W (1400 K) by measurement -> resistivity 37 μΩ cm
Pu (γ, 498 to 548 K) by measurement -> resistivity 107 μΩ cm
ScSi (293 K) by measurement -> resistivity 30 μΩ cm
CrB by measurement -> resistivity 64 μΩ cm